CeO2 (nonporous, 1500 K) was studied experimentally, and its thermal conductivity equals 3 W/(m K).
As measured, Sn24P19.3I8 (Pm-3n, type I clathrate, 300 K) is found to have a thermal conductivity of 1.8 W/(m K).
GaAs (298 K) was studied experimentally, and its thermal conductivity equals 42 W/(m K).
As measured, Ni0.78Cr0.22 (approximate, composition converted from wt%, 573 K) is found to have a thermal conductivity of 17 W/(m K).
Ni0.5Mg0.5O (500 K) was studied experimentally, and its thermal conductivity equals 3.3 W/(m K).
SiC (P63mc, ceramic, 6H, hot-pressed with small BeO addition, >99% dense, minor 4H and 15R, 298 K) was studied experimentally, and its thermal conductivity equals 270 W/(m K).
As measured, Re (smoothed fit to data, 298 K) is found to have a thermal conductivity of 47 W/(m K).
As measured, HfN0.92 (ceramic, 293 K) is found to have a thermal conductivity of 18 W/(m K).
As measured, PbBi2S4 (galenobismutite, 710 K) is found to have a thermal conductivity of 0.57 W/(m K).
As measured, Al (polycrystal, 99.5% purity, sand cast, 373 K) is found to have a thermal conductivity of 218 W/(m K).
Al (pure, 298 K) was studied experimentally, and its thermal conductivity equals 247 W/(m K).
As measured, Mn (at STP) is found to have a thermal conductivity of 7.8 W/(m K).
Cd (pure, 291 K) was studied experimentally, and its thermal conductivity equals 93 W/(m K).
Pu (polycrystal, 200 K) was studied experimentally, and its thermal conductivity equals 5 W/(m K).
As measured, Bi0.7Sb1.3Te3 (film, across film plane, 1250 nm thick PLD film, 298 K) is found to have a thermal conductivity of 1 W/(m K).
Be (873 K) was studied experimentally, and its thermal conductivity equals 96 W/(m K).
Al2O3 (ceramic, 293 K) was studied experimentally, and its thermal conductivity equals 25 W/(m K).
Cu0.55Ni0.45 (nominal 55Cu-45Ni alloy, 291 K) was studied experimentally, and its thermal conductivity equals 20 W/(m K).
As measured, Cu (high purity, 293 K) is found to have a thermal conductivity of 386 W/(m K).
BeO was studied experimentally, and its thermal conductivity equals 320 W/(m K).
MgO (cubic, 298 K) was studied experimentally, and its thermal conductivity equals 61 W/(m K).
TiC (Fm-3m, NaCl type, 293 K) was studied experimentally, and its thermal conductivity equals 10 W/(m K).
Si3N4 (ceramic, bearing-ball grade) was studied experimentally, and its thermal conductivity equals 35 W/(m K).
As measured, SiC (ceramic, hot-pressed, 298 K) is found to have a thermal conductivity of 80 W/(m K).